As measured, Na (standard enthalpy of atomisation from standard state, not 0 K) is found to have a cohesive energy of 108 kJ/mol.

As measured, Os (hcp, standard enthalpy of atomisation, 298 K) is found to have a cohesive energy of 791 kJ/mol.

As measured, Ac (0 K) is found to have a cohesive energy of 410 kJ/mol.

As measured, Er (heat of sublimation at 25 C, 298 K) is found to have a cohesive energy of 317 kJ/mol.

As measured, ZnS (atomisation enthalpy at 298 K, 298 K) is found to have a cohesive energy of 616 kJ/mol.

Ni (heat of sublimation at 0 K, 0 K) was studied experimentally, and its cohesive energy equals 428 kJ/mol.

Ho was studied experimentally, and its cohesive energy equals 293 kJ/mol.

Pb was studied experimentally, and its cohesive energy equals 197 kJ/mol.

Co (sublimation enthalpy at 25 C, 298 K) was studied experimentally, and its cohesive energy equals 439 kJ/mol.

Pt (enthalpy of atomisation at 298 K, not 0 K, 298 K) was studied experimentally, and its cohesive energy equals 566 kJ/mol.

As measured, Te (heat of atomization) is found to have a cohesive energy of 197 kJ/mol.

As measured, Bi (rhombohedral, enthalpy of atomization at 298 K, 298 K) is found to have a cohesive energy of 207 kJ/mol.

As measured, Pt (enthalpy of atomisation) is found to have a cohesive energy of 566 kJ/mol.

As measured, PbO is found to have a cohesive energy of 662 kJ/mol.

As measured, SiC is found to have a cohesive energy of 1230 kJ/mol.

As measured, Na (enthalpy of sublimation to atoms) is found to have a cohesive energy of 108 kJ/mol.

As measured, BiCl3 (enthalpy of atomisation at 298 K, 298.15 K) is found to have a cohesive energy of 951 kJ/mol.

As measured, Ba (enthalpy of atomization) is found to have a cohesive energy of 176 kJ/mol.

As measured, Re (P63/mmc, hcp, enthalpy of atomisation) is found to have a cohesive energy of 775 kJ/mol.

Co (enthalpy of atomisation at 298 K, 298 K) was studied experimentally, and its cohesive energy equals 425 kJ/mol.

As measured, Si (atomisation enthalpy) is found to have a cohesive energy of 440 kJ/mol.

Na (sublimation enthalpy to atoms) was studied experimentally, and its cohesive energy equals 107 kJ/mol.

As measured, Mg (heat of sublimation at 0 K, 0 K) is found to have a cohesive energy of 146 kJ/mol.

Sc (enthalpy of atomization) was studied experimentally, and its cohesive energy equals 378 kJ/mol.

As measured, Bi (trigonal, standard enthalpy of atomisation) is found to have a cohesive energy of 199 kJ/mol.

As measured, Li (0 K) is found to have a cohesive energy of 158 kJ/mol.

Ag (sublimation enthalpy to atoms at 298 K, 298 K) was studied experimentally, and its cohesive energy equals 284 kJ/mol.

SrTe was studied experimentally, and its cohesive energy equals 660 kJ/mol.

As measured, B (sublimation enthalpy to atoms at 298 K, 298 K) is found to have a cohesive energy of 571 kJ/mol.

As measured, Co (enthalpy of atomization at 298 K, 298 K) is found to have a cohesive energy of 425 kJ/mol.

Cs (Im-3m, bcc, standard sublimation enthalpy) was studied experimentally, and its cohesive energy equals 79 kJ/mol.

Cs (Im-3m, bcc, standard enthalpy of atomisation, 298 K) was studied experimentally, and its cohesive energy equals 76 kJ/mol.